By experiment, one obtains for KV(P2O7) a monoclinic angle β of 107 °.

Measurements on (La0.19Sm0.21Dy0.21Er0.20Gd0.19)2O3 (powder, B-type (monoclinic, Sm2O3 type), laser melted, annealed 60 days, 298 K) yield a monoclinic angle β of 101 °.

Measurements on Pb3(TeO3)2Br2 (monoclinic) yield a monoclinic angle β of 104 °.

Measurements on (NH4)Mo3O9 yield a monoclinic angle β of 94 °.

Measurements on BiScO3 (monoclinic) yield a monoclinic angle β of 108 °.

Measurements on GeS2 (GeS2(h), monoclinic) yield a monoclinic angle β of 91 °.

Measurements on CaTe3O8 (carlfriesite) yield a monoclinic angle β of 116 °.

By experiment, one obtains for AgAuS (monoclinic) a monoclinic angle β of 111 °.

Measurements on Ni(IO3)2 (monoclinic) yield a monoclinic angle β of 101 °.

Measurements on Pb3(VO4)2 yield a monoclinic angle β of 112 °.

Measurements on NaB5O6(OH)4(H2O)3 (β) yield a monoclinic angle β of 115 °.

Measurements on K2MoO(O2)F4(H2O) yield a monoclinic angle β of 98 °.

By experiment, one obtains for Ga2O3 (β, approximate) a monoclinic angle β of 104 °.

Measurements on CrF2 (monoclinic) yield a monoclinic angle β of 96 °.

By experiment, one obtains for Na4Fe(CN)6(H2O)10 a monoclinic angle β of 97 °.

By experiment, one obtains for WO3 (monoclinic) a monoclinic angle β of 91 °.

By experiment, one obtains for EuCl2(H2O)2 a monoclinic angle β of 105 °.

Measurements on Pb8O2Zn(OH)6(S2O3)4 (redmondite) yield a monoclinic angle β of 101 °.

Measurements on CsCe(SO4)2(H2O)4 yield a monoclinic angle β of 94 °.

Measurements on KAl2(H2P3O10)(P4O12) yield a monoclinic angle β of 100 °.

Measurements on La2LiGe6 (La2AlGe6 type) yield a monoclinic angle β of 101 °.

By experiment, one obtains for ZrO2 (monoclinic) a monoclinic angle β of 99 °.

By experiment, one obtains for Ca4MgAl5Si6O21(OH)7 (pumpellyite) a monoclinic angle β of 97 °.

Measurements on Sc(HSeO3)3 (monoclinic) yield a monoclinic angle β of 98 °.